Laboratory data

Ag (film, electrodeposited, annealed 2 h at 400 to 800 C, approximate) was studied experimentally, and its Vickers hardness equals 40 kgf/mm².
As measured, FeAsS (arsenopyrite) is found to have a Vickers hardness of 1090 kgf/mm².
As measured, BP is found to have a Vickers hardness of 3500 kgf/mm².
Cu3Sn (ε, primary grains in Cu-70%Sn alloy, static solidification, sample top) was studied experimentally, and its Vickers hardness equals 323 kgf/mm².
(Co0.855Nb0.145)98B2 (amorphous) was studied experimentally, and its Vickers hardness equals 850 kgf/mm².
Mg (polycrystal, microhardness, 99.9% purity, hot extruded) was studied experimentally, and its Vickers hardness equals 40 kgf/mm².
As measured, Co (polycrystal, annealed, 99.65% Co, 294 K) is found to have a Vickers hardness of 125 kgf/mm².
As measured, Cr7C3 is found to have a Vickers hardness of 1780 kgf/mm².
Cr2O3 (rhombohedral) was studied experimentally, and its Vickers hardness equals 2300 kgf/mm².
As measured, MgO is found to have a Vickers hardness of 735 kgf/mm².
CaSO4(H2O)2 (gypsum) was studied experimentally, and its Vickers hardness equals 70 kgf/mm².
As measured, Fe75Al25 (Fm-3m, D03, annealed 48 h at 475 C) is found to have a Vickers hardness of 308 kgf/mm².
As measured, B (R-3m, β-rhombohedral, 100 g load, approximate, 773 K) is found to have a Vickers hardness of 2000 kgf/mm².
Pt (film, aqueous alkaline electroplated, annealed at 800 C) was studied experimentally, and its Vickers hardness equals 70 kgf/mm².
Mo0.9739Os0.0261 (300 K) was studied experimentally, and its Vickers hardness equals 250 kgf/mm².
Mo0.901Hf0.099 (77 K) was studied experimentally, and its Vickers hardness equals 601 kgf/mm².